Values from experiment

By experiment, one obtains for GaAs (film, acceptor, approximate value, for Mg, 4 K) a defect level above the valence band of 28 meV.
By experiment, one obtains for Si (acceptor-like, hole emission activation energy at 10^4 V/cm, T^0 prefactor, for zinc-boron complex) a defect level above the valence band of 167 meV.
By experiment, one obtains for Si (acceptor-like, thermal activation energy, tentative attribution, for Zn-B complex) a defect level above the valence band of 167 meV.
By experiment, one obtains for GaAs (acceptor, on As site, for Ge) a defect level above the valence band of 40 meV.
Measurements on ZnO (film, acceptor, P-implanted and annealed, thermal quenching of free-to-acceptor peak, for P) yield a defect level above the valence band of 120 meV.
By experiment, one obtains for GaAs (acceptor, for C, 5 K) a defect level above the valence band of 26 meV.
By experiment, one obtains for Ge (acceptor, one of three levels, interpretation unclear, for Pt) a defect level above the valence band of 40 meV.
By experiment, one obtains for SiC (4H, acceptor, cubic site, for B) a defect level above the valence band of 650 meV.
Measurements on Ge (acceptor, for Zn) yield a defect level above the valence band of 35 meV.
Measurements on ZnTe (acceptor, for Ag) yield a defect level above the valence band of 110 meV.
By experiment, one obtains for FeSi2 (β, acceptor, activation energy in Cr-doped p-type crystals, for Cr) a defect level above the valence band of 75 meV.
Measurements on GaAs (acceptor, 1S ground state, for Mg) yield a defect level above the valence band of 28.4 meV.
Measurements on GaAs (for Li) yield a defect level above the valence band of 230 meV.
By experiment, one obtains for CuGaSe2 (acceptor, for Cu vacancy) a defect level above the valence band of 50 meV.
By experiment, one obtains for GaAs (acceptor, approximate value, low concentration, for Cd) a defect level above the valence band of 30 meV.
By experiment, one obtains for GaN (film, acceptor, Mg on Ga site, approximate, heavily Mg-implanted (about 2e19 cm-3) and annealed at 1 GPa N2, for Mg) a defect level above the valence band of 115 meV.